As measured, Mn0.60Fe2.40O4 (along [111], 173 K) is found to have a saturation magnetostriction of 73 10⁻⁶.

Fe56Ni44 was studied experimentally, and its saturation magnetostriction equals 27 10⁻⁶.

Fe75Al8P11C6 (amorphous, melt-quenched ribbon, 298 K) was studied experimentally, and its saturation magnetostriction equals 25 10⁻⁶.

As measured, Ni0.7841Fe0.1602Mo0.0085Cu0.0221Cr0.0112V0.0138 (along [111]) is found to have a saturation magnetostriction of 0.44 10⁻⁶.